Measured properties

Researchers measured GeO2 and found that its melting point is 1126 °C.

Researchers measured Rb3PrF6 (congruent) and found that its melting point is 797 °C.

Researchers measured Rb2TaCl5 and found that its melting point is 642 °C.

Researchers measured CaFe2O4 (V2CaO4 type, incongruent) and found that its melting point is 1240 °C.

When CaC2 (tetragonal) is measured, the melting point is 2160 °C.

When Sc2O3 (cubic) is measured, the melting point is 2480 °C.

When Ta (approximate, rounded value) is measured, the melting point is 3000 °C.

When Ca4Al6O12SO4 (Pcc2, ye'elimite, approximate) is measured, the melting point is 1600 °C.

When NdTe (Fm-3m, NaCl type) is measured, the melting point is 2040 °C.

When Rb2BaBr4 is measured, the melting point is 610 °C.

Researchers measured Ca(NbO3)2 and found that its melting point is 1560 °C.

When Si2Cl6 is measured, the melting point is -1.2 °C.

Researchers measured KTaO3 and found that its melting point is 1370 °C.

When Ag2Mo4O13 is measured, the melting point is 536 °C.

Researchers measured SrGa2S4 (Fddd, orthorhombic) and found that its melting point is 1200 °C.

When Hg3TeBr4 (incongruent) is measured, the melting point is 283 °C.

When ZnBr2 (hexagonal) is measured, the melting point is 402 °C.

Researchers measured LiMnO4(H2O)3 and found that its melting point is 105 °C.

Researchers measured MgBr2 (trigonal crystal) and found that its melting point is 700 °C.

When MnS is measured, the melting point is 1620 °C.

Researchers measured ZnSe (under about 2 atm vapour pressure) and found that its melting point is 1520 °C.

When Li2SiO3 (nitrogen gas thermometer scale) is measured, the melting point is 1201 °C.

When TbBr3 is measured, the melting point is 827 °C.

Researchers measured ZrRh3 (Pm-3m, Cu3Au-type, congruent) and found that its melting point is 1920 °C.